EuTe (approximate value) | measured | Néel temperature 10 K
Pr (combined electronic and nuclear magnetic ordering) | measured | Néel temperature 0.05 K
Mn3Ge (approximate) | measured | Néel temperature 380 K
BiFeO3 | measured | Néel temperature 645 K